Experimental results

Experiment gives Na (polycrystal, for Rb, 272 to 359 K) an activation energy of diffusion of 35.55 kJ/mol.
Experiments find that Pu0.3Zr0.7 (εβ, intrinsic diffusion in concentration gradient, for Pu, 973 to 1123 K) has an activation energy of diffusion of 175.8 kJ/mol.
Experiment gives SiO2 (amorphous, water diffusion traced by deuterium, annealed in heavy water vapour at 355 mbar, for D2O) an activation energy of diffusion of 88 kJ/mol.
Experiments find that Cu (for Al) has an activation energy of diffusion of 166 kJ/mol.
Experiments find that La0.75Ca0.25CrO3 (polycrystal, perovskite, 50Cr tracer, bulk, in air, for Cr, 1073 to 1273 K) has an activation energy of diffusion of 157 kJ/mol.
Experiments find that Fe0.8512Ni0.1488 (polycrystal, for Ni, 1433 to 1663 K) has an activation energy of diffusion of 316.5 kJ/mol.
Experiment gives TiC (for Nb) an activation energy of diffusion of 352 kJ/mol.
Experiment gives La0.58Sr0.4Co0.2Fe0.8O3 (chemical diffusion coefficient, pO2 0.21 atm, oxygen-deficient, for O) an activation energy of diffusion of 115.4 kJ/mol.
Experiments find that NiO (Fm-3m, sodium chloride, representative literature value, for Ni) has an activation energy of diffusion of 255 kJ/mol.
Experiment gives Ge (for Ge) an activation energy of diffusion of 287 kJ/mol.
Experiment gives Zr0.974Cr0.026 (for Cr, 1233 to 1373 K) an activation energy of diffusion of 191.3 kJ/mol.
Experiment gives Ni0.88Al0.12 (disordered Ni-rich solid solution, interdiffusion, Boltzmann-Matano, for Al) an activation energy of diffusion of 214 kJ/mol.